Experimental results

| formula | unit cell, experimental |
|---|---|
| FeS2 (marcasite) | a = 4.445 Å, b = 5.425 Å, c = 3.388 Å |
| ZnCo(TeO3)Br2 (orthorhombic, 30 K) | a = 10.556 Å, b = 15.899 Å, c = 7.73 Å |
| TiC (face-centred cubic) | a = 4.328 Å |
| ZnAl2S4 (Fd-3m, α, spinel) | a = 9.988 Å |